Measured properties

composition	transition pressure (lab-measured) [GPa]
CaMg(CO3)2 (dolomite, to dolomite II)	20
CuWO4 (triclinic distorted wolframite, to monoclinic wolframite P2/c, approximate)	9
Ti (γ, oC4, to δ-Ti, oP4, 298 K)	145
AgI (approximate, to a further high-pressure phase)	11